compound & method & bulk modulus [GPa] \\
\hline
CoFe2O4 & experiment & 186 \\
Pb (polycrystal, fcc) & experiment & 45 \\
Y3Ga5O12 (Ia-3d, garnet, from measured elastic constants) & experiment & 175 \\
FeOOH (Pnma, goethite, second-order Birch-Murnaghan fit, K' fixed at 4, 298 K) & experiment & 120 \\